## MnS (at 589 nm, 6-coordinate polymorph)
Measured results
refractive index: 2.7